Experimental results

As measured, GaN (P63mc, wurtzite) is found to have a Young's modulus of 287 GPa.

As measured, NH4H2PO4 (along [110]) is found to have a Young's modulus of 19 GPa.

Al2O3 (R-3c, alpha, ruby, 0.75% Cr2O3, 1273 K) was studied experimentally, and its Young's modulus equals 311 GPa.

As measured, Si3N4 (ceramic, hot pressed, about 1% Mg and Fe impurities, stress perpendicular to pressing direction, 1073 K) is found to have a Young's modulus of 280 GPa.

C (diamond, 298 K) was studied experimentally, and its Young's modulus equals 1039 GPa.

As measured, Y is found to have a Young's modulus of 63.6 GPa.

As measured, Mo (polycrystal, wire, along its axis) is found to have a Young's modulus of 365.4 GPa.

As measured, Fe3C (polycrystal, cementite) is found to have a Young's modulus of 196 GPa.